Reported measurements

composition	linear thermal expansion coefficient (experimental) [10⁻⁶/K]
Mg(OH)2 (brucite, along c)	44.7
AlAg2 (polycrystal, polycrystalline average derived from measured a- and c-axis expansion, 100 K)	12
VN0.85 (93 to 300 K)	5.73
Ca0.15Fe0.85SiO3 (pyroxene, along b, 297 to 773 K)	13.3
AgCl (300 K)	30.1
CuGe2P3 (300 K)	8.21
BeO (298 to 1073 K)	9.2
Ni (400 K)	13.3
Te (trigonal, along c, 293 to 373 K)	-1.6
SiC (ceramic, hot-pressed, 293 to 1273 K)	5.8
Sb (along c, 273 to 673 K)	19.5
InSb (I, 200 K)	4.43
AlN (hexagonal)	5.7
CaCO3 (R-3c, calcite, below 100 °C, in the basal plane)	-5
SiC (3C)	2.7
VN0.93 (293 to 1373 K)	9.2